formula & method & refractive index \\
\hline
MgAl2(SO4)4(H2O)22 (at 589 nm, pickeringite, single listed index) & experiment & 1.48 \\
Ag (at 316 nm, bulk sample, 298 K) & experiment & 1.13 \\
SiO2 (at 300 nm, α-quartz, in the basal plane) & experiment & 1.5733 \\
CuCl (at 540 nm) & experiment & 1.9 \\